Experimental results

formula	unit cell (lab-measured)
NaSH (Fm-3m, NaCl type, 423 K)	a = 6.06 Å
Mg2Nd (Fd-3m, Cu2Mg type)	a = 8.662 Å
FeB (orthorhombic)	a = 4.059 Å, b = 5.503 Å, c = 2.947 Å
BaCO3 (witherite)	b = 8.84 Å
Ba3Zn0.9Co0.1NbTaO9 (ceramic, perovskite)	a = 5.784 Å, c = 7.087 Å
CuGa2O4 (Fd-3m, spinel)	a = 8.304 Å
MnNa3P3O10(H2O)12 (kanonerovite, P21/n setting)	a = 14.71 Å, b = 9.33 Å, c = 15.13 Å
Mg9(SiO4)4F2 (clinohumite, P21/b setting, a unique, alpha 100.9 deg)	a = 4.74 Å, b = 10.226 Å, c = 13.582 Å
AuGa (MnP type)	a = 6.4 Å, b = 6.27 Å, c = 3.42 Å
MoS2 (α (rhombohedral, hR3))	a = 3.163 Å, c = 18.37 Å
PbNb3S6 (hexagonal Pb1/3NbS2 intercalate)	c = 14.8 Å
K2MnF6 (powder, hexagonal)	c = 9.35 Å
Fe(H2O)6SiF6 (J6_1 type)	a = 9.64 Å, c = 9.7 Å
Al2TiO5 (pseudobrookite)	a = 9.429 Å, b = 9.636 Å, c = 3.591 Å
SmBa2Cu3O7 (orthorhombic)	a = 3.867 Å
Ca0.304Gd0.044Cd0.174U0.116Ce0.362PO4 (ceramic, monazite, nominal composition)	a = 6.775 Å, b = 7.031 Å, c = 6.46 Å
NiCr2O4 (tetragonally distorted spinel, pseudo-cubic spinel cell, 298 K)	a = 8.248 Å, c = 8.454 Å
CdGa3PrSe7 (tetragonal)	a = 9.5 Å, c = 6.28 Å
MgSiO3 (perovskite, quenched from high pressure)	a = 4.78 Å, b = 4.93 Å, c = 6.9 Å
TiTe2 (P-3m1, CdI2 type)	a = 3.777 Å, c = 6.498 Å
CdV2O4 (Fd-3m, spinel)	a = 8.68 Å
NaGdO2 (α-LiFeO2 type)	a = 4.66 Å, c = 10.53 Å
EuSbTe3 (R-3m, Bi2Te2S type)	a = 4.16 Å, c = 30.39 Å
CeRhIn (P-62m, Fe2P type)	a = 7.547 Å, c = 4.05 Å